## As2S3 (amorphous, at 600 nm, glass)
Lab-measured results
refractive index: 2.6

## CoSO4(H2O)7 (P21/c, at 589 nm, bieberite, middle principal value)
Lab-measured results
refractive index: 1.5

## Mn2Se2Cl (mean index)
Lab-measured results
refractive index: 1.7

## Mg(OH)2 (at 589 nm, middle principal value)
Lab-measured results
refractive index: 1.6

## Bi4(GeO4)3
Lab-measured results
refractive index: 2.1

## BaTiO3 (at 1064 nm, tetragonal, in the basal plane, 298 K)
Lab-measured results
refractive index: 2.3

## ZnS (at 10600 nm, multispectral grade)
Lab-measured results
refractive index: 2.2

## K3(UO2)2F7(H2O)2 (at 589 nm, least principal value)
Lab-measured results
refractive index: 1.4

## LiNbO3 (at 1550 nm)
Lab-measured results
refractive index: 2.2

## InSb (at 500 nm)
Lab-measured results
refractive index: 3.6

## ZnS (at 600 nm, α, in the basal plane, 298 K)
Lab-measured results
refractive index: 2.4

## Be3Al2Si6O18 (at 589 nm, beryl, approximate value, in the basal plane)
Lab-measured results
refractive index: 1.6

## Mg3Pr2(NO3)12(H2O)24 (at 656.3 nm, hexagonal, along c)
Lab-measured results
refractive index: 1.5

## CaTh(PO4)2 (P21/c, at 589 nm, brabantite, monazite type, middle principal value)
Lab-measured results
refractive index: 1.7

## MoS2 (monolayer, at 633 nm)
Lab-measured results
refractive index: 5.1

## SiO2 (at 10000 nm, quartz, along c)
Lab-measured results
refractive index: 2.6

## Al(PO4)(H2O)2 (at 589 nm, variscite, single listed value)
Lab-measured results
refractive index: 1.6

## RbBr (long-wavelength limit, n infinity)
Lab-measured results
refractive index: 1.5

## CuSeO3(H2O)2 (P21/c, at 589 nm, clinochalcomenite, middle principal value)
Lab-measured results
refractive index: 1.7

## Na3AlF6 (at 550 nm)
Lab-measured results
refractive index: 1.3

## CaAl2O4 (P21/c, at 589 nm, monoclinic, stuffed tridymite structure, middle principal value)
Lab-measured results
refractive index: 1.7

## InAs (near band-gap wavelength)
Lab-measured results
refractive index: 3.5

## NaPO3 (at 589 nm, β, greatest principal value)
Lab-measured results
refractive index: 1.5

## AgI (at 659 nm, in the basal plane)
Lab-measured results
refractive index: 2.2